Laboratory data

formula	electron mobility (lab-measured) [cm²/(V s)]
GaAs (doped n-type, majority carriers, 298 K)	4000
GaP0.4As0.6 (film, epitaxial on (100) GaAs, undoped, n = 5e15-1e16 cm-3, 300 K)	1300
SrTi0.8Nb0.2O3 (ceramic, grain size about 20 um, approximate value, Hall, 300 K)	3
InN (P63mc, wurtzite, n-type, donor concentration 1.5e17 cm-3, 300 K)	3570
In2O3 (Ia-3, film, 1.1e+21 carriers per cm³, bixbyite, doped with 15 wt% SnO2, polycrystalline, sputtered at 200 C)	40.5
CdS (7e+15 carriers per cm³, n-type, compensated, Hall, 300 K)	315
ZnO (film, 4.5e+18 carriers per cm³, n-type, Ga-doped, grown by CVD, 298 K)	40
GaP (F-43m, zincblende, approximate, doping below 1e15 cm-3, 300 K)	200
InP (film, 1e+14 carriers per cm³, n-type, VPE-grown, 77 K)	90000
In2O3 (film, 1.8e+20 carriers per cm³, H-doped, 240 nm sputtered film, post-annealed at 200 C)	130
Si (film, 3.2e+20 carriers per cm³, phosphorus-doped polycrystalline PECVD film, Hall)	18.78
GaN (film, 9.8e+18 carriers per cm³, wurtzite, n-type, on A-plane sapphire, 5 min nitridation)	89
AlSb (pure material, approximate guide value, 300 K)	300
SiC (F-43m, 1e+16 carriers per cm³, 3C, n-type, Hall, 300 K)	980
Si (high-purity, undoped)	1500
GaAs (semi-insulating, undoped, Hall, 420 K)	3000
TlSbS2	13.2
GaAs (film, 3e+14 carriers per cm³, n-type, undoped, MOCVD from diethylarsine, 77 K)	64000
GaAs (film, 3e+16 carriers per cm³, n-type, MOCVD, V/III 3, 300 K)	1522
Cd0.2Hg0.8Te (2e+14 carriers per cm³, n-type, undoped, THM-grown, 77 K)	140000
GaAs (film, 2e+15 carriers per cm³, single-crystal MBE film on GaAs, 300 K)	7500
InP (film, 1.5e+15 carriers per cm³, undoped epitaxial layer, 4000 G, Hall, 77 K)	59800
SrTiO3 (n-type, oxygen-deficient (reduced), 298 K)	6
CdS (guide value for pure material, 298 K)	210